Experimental results

As measured, Al(OH)3 (298 K) is found to have a density of 2.49 g/cm³.